Laboratory data

When CdIn2O4 (inverse spinel, tetrahedral site, for In-O) is measured, the bond length is 2.1 Å.
When Ar (Fm-3m, fcc, for Ar-Ar) is measured, the bond length is 3.7 Å.